## Pb(OH)NO3 (298 K)
Measured results
formation enthalpy: -493.3 kJ/mol

## ZnSnP2
Measured results
formation enthalpy: -86.6 kJ/mol

## MgCO3 (298 K)
Measured results
formation enthalpy: -1111 kJ/mol

## CeC2 (298 K)
Measured results
formation enthalpy: -97 kJ/mol